According to lab measurements, Al has an elastic constant C12 of 61.92 GPa. According to lab measurements, Fe (α, 298 K) has an elastic constant C12 of 135 GPa. According to lab measurements, B5.6C (298 K) has an elastic constant C12 of 130.59 GPa. According to lab measurements, Fe (200 K) has an elastic constant C12 of 135.8 GPa. In the laboratory, CaMoO4 (I41/a, powellite, 298 K) shows an elastic constant C12 of 65 GPa. In the laboratory, Co79Al10W11 (Co3(Al,W), γ', at liquid helium temperature) shows an elastic constant C12 of 172 GPa. According to lab measurements, LiF (1023 K) has an elastic constant C12 of 12.1 GPa. In the laboratory, AlSb (cubic, 300 K) shows an elastic constant C12 of 44.27 GPa. In the laboratory, Y3Al5O12 (Ia-3d, garnet) shows an elastic constant C12 of 113 GPa. In the laboratory, Cu3Au shows an elastic constant C12 of 138.3 GPa. According to lab measurements, Y (300 K) has an elastic constant C12 of 28.5 GPa. According to lab measurements, Mg (P63/mmc, hcp, 298 K) has an elastic constant C12 of 26.2 GPa. According to lab measurements, Ir (294 K) has an elastic constant C12 of 260 GPa. In the laboratory, FeS2 shows an elastic constant C12 of 32 GPa. In the laboratory, Al2SiO4F2 (topaz) shows an elastic constant C12 of 125.5 GPa. In the laboratory, Rb (170 K) shows an elastic constant C12 of 2.5 GPa. According to lab measurements, Na2SO4 (thenardite, 298 K) has an elastic constant C12 of 29.8 GPa. According to lab measurements, KF (295 K) has an elastic constant C12 of 15.2 GPa. In the laboratory, Sb (295 K) shows an elastic constant C12 of 34.5 GPa. According to lab measurements, Nb (773 K) has an elastic constant C12 of 124.98 GPa. In the laboratory, Ge (cubic, 298 K) shows an elastic constant C12 of 48 GPa. In the laboratory, SiO2 (α (trigonal), 298 K) shows an elastic constant C12 of 6.7 GPa. According to lab measurements, Sb (trigonal, 295 K) has an elastic constant C12 of 34.5 GPa. According to lab measurements, GaAs (zinc blende) has an elastic constant C12 of 53.2 GPa. According to lab measurements, K (Im-3m, bcc) has an elastic constant C12 of 3.31 GPa. In the laboratory, Ta (cubic, 298 K) shows an elastic constant C12 of 161 GPa. According to lab measurements, AlAs (F-43m, zincblende) has an elastic constant C12 of 57.5 GPa. According to lab measurements, CaO (lime, 298 K) has an elastic constant C12 of 57.7 GPa. According to lab measurements, NaF (Fm-3m, NaCl type, 300 K) has an elastic constant C12 of 23.8 GPa. According to lab measurements, Pr (P63/mmc, α-La type (dhcp)) has an elastic constant C12 of 23 GPa. According to lab measurements, InAs (F-43m, 2.4e+17 carriers per cm³, zincblende, 300 K) has an elastic constant C12 of 48.5 GPa. According to lab measurements, Mg0.8Fe0.2SiO3 (orthorhombic pyroxene, 298 K) has an elastic constant C12 of 78.9 GPa.